Values from experiment

Task: give the experimental result for SmAlO3 (powder, tetragonal, X-ray density).
Answer: density 7.153 g/cm³

Q: What density has been measured for Ta (printed as specific gravity)?
A: 16.6 g/cm³.

Task: give the experimental result for Mn5(AsO4)2(OH)4 (arsenoklasite, specific gravity of natural mineral).
Answer: density 4.16 g/cm³

Q: What density has been measured for C60 (fullerene C60)?
A: 1.72 g/cm³.

Q: What density has been measured for BaNa(P3O9)(H2O)3 (P-1)?
A: 2.771 g/cm³.

Task: give the experimental result for FeO(OH) (lepidocrocite (γ)).
Answer: density 4.09 g/cm³

Task: give the experimental result for Ca(NO2)2(H2O)1 (307 K).
Answer: density 2.23 g/cm³

Q: What density has been measured for Th (β, bcc, high-temperature phase)?
A: 11.1 g/cm³.

Q: What density has been measured for Sc2O3 (Ia-3, D5_3)?
A: 3.89 g/cm³.

Q: What density has been measured for BaNiS2 (P4/nmm, tetragonal, from cell volume)?
A: 4.93 g/cm³.

Q: What density has been measured for Pb3O4?
A: 8.92 g/cm³.

Q: What density has been measured for TaC (Fm-3m, NaCl type, theoretical density)?
A: 14.53 g/cm³.